{"formula": "PbCl2 (vacancy mechanism, for Cl, 370 to 625 K)", "source": "experimental", "activation energy of diffusion [eV]": 0.79}
{"formula": "Na (self-diffusion, for Na)", "source": "experimental", "activation energy of diffusion [eV]": 0.43755}